As measured, SnP2O7 (K6_1 type) is found to have a unit cell of a = 8 Å.
PbO (β-PbO massicot, orthorhombic) was studied experimentally, and its unit cell equals a = 5.89 Å.